Laboratory data

formula	refractive index (experimental)
As2O3 (at 589 nm, claudetite, middle principal value)	1.9